Experimental results

- Zn (at 1060 nm, cast): reflectance (lab-measured) 79 %
- Au (at 650 nm): reflectance (lab-measured) 92 %
- Al2SiO4F2 (at 22000 nm, topaz, natural crystal, along b): reflectance (lab-measured) 53 %
- AgBiTe2 (at 640 nm, volynskite, R1, minimum for anisotropic grain): reflectance (lab-measured) 55 %
- Cu2S (chalcocite, red light, mean over orientations): reflectance (lab-measured) 23 %
- PdBi (at 480 nm, sobolevskite, R2, higher reflectance of anisotropic grain): reflectance (lab-measured) 52 %
- Cd (at 3000 nm, polished, near-normal incidence): reflectance (lab-measured) 93 %
- Ni3S2 (R32, at 580 nm, heazlewoodite, polished section, natural mineral): reflectance (lab-measured) 58 %